K₄Nb₆O₁₇
Band gap: 3.3 eV

Al₄SiO₈
Band gap: 7.7 eV

FeVO₄
Band gap: 2.1 eV

Y₂Ta₂O₅N₂
Band gap: 2.2 eV

Cu₂O
Band gap: 2.1 eV

LaGdCuO₄
Band gap: 1.8 eV